{"formula": "Fe0.961Si0.039 (2 wt% Si)", "source": "measured", "saturation magnetisation [T]": 2.08}
{"formula": "MnPt3 (293 K)", "source": "measured", "saturation magnetisation [T]": 0.5}